Values from experiment

| formula | linear thermal expansion coefficient [10⁻⁶/K], experimental |
|---|---|
| Al2O3 (ceramic, 273 to 1273 K) | 7.7 |
| GaN (P63mc, wurtzite, along c, 600 K) | 5.2 |
| ZrW2O8 (Pa-3, β) | -4.9 |
| Al2O3 (film) | 7.6 |
| Ge (230 K) | 5.1 |
| Si3N4 (P63/m, β, bulk) | 2.5 |
| Al2O3 (ceramic, corundum, sintered, 273 to 1273 K) | 8.2 |
| Si3N4 (ceramic, engineering bearing ceramic) | 3 |
| Na (85 to 290 K) | 62 |
| SiC (ceramic, typical value) | 3.8 |
| LiAlSiO4 (β-eucryptite, along c, 1073 K) | -18 |
| Al2O3 (R-3c, corundum, in the basal plane) | 5.3 |
| SiC (hexagonal, plateau value between about 400 and 800 K, along c) | 4.7 |
| Se (400 K) | 50 |
| W (approximate, 1673 to 2473 K) | 7 |
| SrCl2 (cast, smoothed values, 300 K) | 24 |
| Ge (diamond cubic) | 5.7 |
| Ta3Al | 9.7 |
| Al4.78Si1.22O9.61 (mullite, along b, 1273 to 1673 K) | 7.3 |
| CaCO3 (R-3c, calcite, in the basal plane, 293 to 373 K) | -5 |
| ThO2 (273 to 1100 K) | 9.2 |
| Al23O27N5 (ceramic, spinel-type ALON, mean value to this temperature, 123 K) | 3.1 |
| BaFe12O19 (P63/mmc, magnetoplumbite, along c, 293 K) | 12 |
| MgAl2O4 (Fd-3m, spinel, 298 to 773 K) | 7.3 |